Values from experiment

Experiment gives BN (cubic, 300 K) a thermal conductivity of 760 W/(m K).